compound & method & activation energy of diffusion [eV] \\
\hline
NbC (for Nb) & experiment & 4.6617 \\
Si (neutral-defect term of the doping-dependent diffusivity, for B) & experiment & 3.46 \\